Laboratory data

| composition | cohesive energy [kJ/mol], experimental |
|---|---|
| SnSe | 619 |
| PbO (standard enthalpy of atomisation at 298 K, 298 K) | 661.5 |
| P (standard enthalpy of atomization) | 315 |
| Yb (atomisation enthalpy at 298.15 K, 298 K) | 152.3 |
| Ta (atomisation enthalpy at 298 K, from standard state, 298 K) | 786.6 |
| Na (atomisation enthalpy at 298 K, 298 K) | 107 |
| Ag (Fm-3m, A1 (fcc), enthalpy of sublimation at 298 K, 298 K) | 284.1 |
| Co (standard atomisation enthalpy at 298 K, 298.15 K) | 439.3 |
| Lu (enthalpy of atomisation at 298 K, 298 K) | 427 |
| C (standard enthalpy of sublimation to atoms) | 716.7 |
| C (Fd-3m, diamond, stated as bond energy) | 711 |
| Lu | 428 |
| Cu (fcc, heat of atomization at 298 K, 298 K) | 343 |
| W (heat of sublimation at 25 C, 298 K) | 847.8 |
| Sc (enthalpy of atomisation at 298 K, from standard state, 298 K) | 377.8 |
| Sn (sublimation enthalpy at 298 K, 298 K) | 301.2 |
| Y (P63/mmc, A3 (hcp), enthalpy of sublimation at 298 K, 298 K) | 424.7 |
| Tm (atomization enthalpy at 298 K, not 0 K, 298 K) | 232.2 |
| Be (298 K) | 313.8 |
| Ni (fcc, atomization enthalpy at 298 K, 298 K) | 423.8 |
| Sc (standard enthalpy of atomization at 298 K, 298 K) | 378 |
| Rh (Fm-3m, fcc) | 554 |
| Ac (standard enthalpy of atomization) | 406 |
| Au (standard enthalpy of atomization, 298 K) | 368 |